compound	extinction coefficient (measured)
In (at 1000 nm)	7.69
Se (at 633 nm, along c)	0.65
Ni (film, at 2500 nm, indicative, varies with preparation)	9.68
GaAs (at 206.6 nm, pseudo-optical function, no overlayer correction)	2.472
Cu (at 206 nm)	1.66
Zn (at 589.3 nm, bulk metal)	5.48
V (at 9000 nm, bulk sample)	22.8
Cu2ZnSnS4 (at 590.4 nm, 300 K)	0.336